Reported measurements

By experiment, one obtains for Rb (Im-3m, bcc) a unit cell of a = 5.61 Å.

Measurements on CeO1.681 (cubic, 298 K) yield a unit cell of a = 11.114 Å.

Measurements on Pb2Zr1.5Te0.5O6.5 (Fd-3m, pyrochlore) yield a unit cell of a = 10.741 Å.

Measurements on Au1.98La6Ge2S14 (hexagonal, 100 K) yield a unit cell of a = 10.39 Å, c = 5.885 Å.

Measurements on Rh2(SO4)3 (R-3, 153 K) yield a unit cell of a = 8.068 Å, c = 22.048 Å.

Measurements on Mg0.75Mn0.25Fe2O4 (Fd-3m, ceramic, spinel, quenched from 1400 C) yield a unit cell of a = 8.424 Å.

By experiment, one obtains for Fe2P2O7 (triclinic primitive cell, Z=1) a unit cell of a = 5.517 Å, b = 5.255 Å, c = 4.488 Å.

Measurements on SrBr2(H2O)6 (P321) yield a unit cell of a = 8.228 Å, c = 4.164 Å.

By experiment, one obtains for Mo (Im-3m, bcc) a unit cell of a = 3.148 Å.

Measurements on CeAuPb (P63/mmc, powder, CaIn2 type) yield a unit cell of a = 4.802 Å, c = 7.739 Å.

By experiment, one obtains for CrB2 (P6/mmm, C32) a unit cell of c = 3.07 Å.

Measurements on Cu2FeSnS4 (I-42m, stannite) yield a unit cell of a = 5.443 Å, c = 10.73 Å.

Measurements on SmNi0.72Ga1.28 (KHg2 type) yield a unit cell of a = 7.07 Å, b = 4.35 Å, c = 7.46 Å.

Measurements on InN (P63mc, wurtzite) yield a unit cell of a = 3.539 Å, c = 5.708 Å.

By experiment, one obtains for TaAl3 (I4/mmm, D0_22) a unit cell of a = 3.851 Å, c = 8.558 Å.

By experiment, one obtains for YB4 (P4/mbm, UB4 type, 298 K) a unit cell of c = 4.018 Å.

Measurements on BaTbO3 (Pm-3m, cubic) yield a unit cell of a = 4.297 Å.

By experiment, one obtains for NaCs2GaP2 (orthorhombic) a unit cell of a = 6.761 Å, b = 15.772 Å, c = 6.486 Å.

By experiment, one obtains for WTe2 (orthorhombic WTe2 type) a unit cell of a = 6.278 Å.

Measurements on ErB66 (Fm-3c, YB66 type, single-phase sample) yield a unit cell of a = 23.438 Å.

Measurements on RbFe2F6 (orthorhombic pyrochlore) yield a unit cell of a = 7.02 Å, b = 7.44 Å, c = 10.14 Å.

By experiment, one obtains for (LaF3)0.95(SrF2)0.05 (ceramic, tysonite) a unit cell of a = 7.188 Å, c = 7.382 Å.

Measurements on CdTe (F-43m, film, zincblende, as-deposited, strained, Te excess) yield a unit cell of a = 6.479 Å.

Measurements on ErCl3(H2O)6 (298 K) yield a unit cell of c = 7.83 Å.